When Na2SO4 (thenardite) is measured, the density is 2.67 g/cm³.
Researchers measured RbSmGeSe4 (orthorhombic, from X-ray cell) and found that its density is 4.95 g/cm³.
When Ca4Mn3(BO3)3(CO3)O3 (P63, gaudefroyite, calculated from cell, Mn-deficient composition) is measured, the density is 3.44 g/cm³.
When Mg3(PO4)2 (P21/c, farringtonite, calculated from X-ray cell) is measured, the density is 2.76 g/cm³.
Researchers measured Fe0.923Si0.077 (4 wt% Si, non-oriented) and found that its density is 7.65 g/cm³.
When Sb2O4 (Pna21, cervantite, calculated from X-ray cell) is measured, the density is 6.641 g/cm³.
Researchers measured SrCl2(H2O)6 (288 to 298 K) and found that its density is 1.93 g/cm³.
Researchers measured Sn (metallic form) and found that its density is 7.3 g/cm³.
Researchers measured Y3Al5O12 (garnet, cubic) and found that its density is 4.56 g/cm³.
Researchers measured CePO4(H2O) (rhabdophane) and found that its density is 3.97 g/cm³.
Researchers measured CaAl(PO4)(OH)2(H2O) (C2221, foggite) and found that its density is 2.78 g/cm³.
Researchers measured CuO (C2/c, monoclinic) and found that its density is 6.4 g/cm³.
Researchers measured BiF3 (cubic) and found that its density is 8.75 g/cm³.
When H2O (P63/mmc, ice Ih, 173 K) is measured, the density is 0.9292 g/cm³.
When ClO3F (powder, tetragonal, low-temperature solid) is measured, the density is 2.19 g/cm³.
Researchers measured Ba(UO2)2(PO4)2(H2O)8 (uranocircite) and found that its density is 3.5 g/cm³.
When PrBr3 (P63/m) is measured, the density is 5.31 g/cm³.
When Ba2SnTe5 (orthorhombic, calculated from lattice parameters) is measured, the density is 5.953 g/cm³.
Researchers measured NaAl(SiO3)2 (C2/c, jadeite, 298 K) and found that its density is 3.347 g/cm³.
Researchers measured KAlSiO4 (kalsilite, natural mineral, 2.1% Na2O, 1.6% Fe2O3) and found that its density is 2.625 g/cm³.
When MnO2 (β) is measured, the density is 5.03 g/cm³.
Researchers measured Au0.726Ag0.068Cu0.206 (21 karat alloy, converted from wt%) and found that its density is 16.8 g/cm³.
Researchers measured H6TeO6 (288 to 298 K) and found that its density is 3.05 g/cm³.
Researchers measured NaAlSi2O6(H2O) (analcime, natural mineral, given as specific gravity) and found that its density is 2.27 g/cm³.
When Al2O3 (ceramic, high purity, grain size 3-5 um) is measured, the density is 3.989 g/cm³.
When LiNd(SO4)2 (powder, β, X-ray density, 298 K) is measured, the density is 3.41 g/cm³.
Researchers measured MgNH4PO4(H2O)6 (Pmn21, struvite) and found that its density is 1.71 g/cm³.
When Ca2Cu5Sb(AsO4)4(OH)6Cl(H2O)6 (C2/m, richelsdorfite, calculated from X-ray cell) is measured, the density is 3.3 g/cm³.
Researchers measured MgO and found that its density is 3.62 g/cm³.
Researchers measured Bi4TeS2 (joseite) and found that its density is 8.1 g/cm³.
When Co(NH3)5Cl3 (orthorhombic, relative to water at 25 C, 298 K) is measured, the density is 1.819 g/cm³.
Researchers measured Na2S4 and found that its density is 2.08 g/cm³.